Experimental results

Experiments find that NiTe (P63/mmc, powder, NiAs type) has a unit cell of a = 3.983 Å.